Ca10(PO4)6(OH)2 (apatite, in air, 1123 K) | experimental | unit cell a = 9.526 Å, c = 6.955 Å
BaMg(CO3)2 (R32, norsethite, 298 K) | experimental | unit cell a = 5.02 Å, c = 16.75 Å
ZrB (cubic) | experimental | unit cell a = 4.659 Å
Bi2S3 (Sb2S3 type, Pmcn setting) | experimental | unit cell a = 3.981 Å, b = 11.147 Å, c = 11.305 Å